Table 7. Bandgap of some solids
Material	Eg (eV)
ZrSe3	1.1
Ti0.95Zr0.05O2	2.81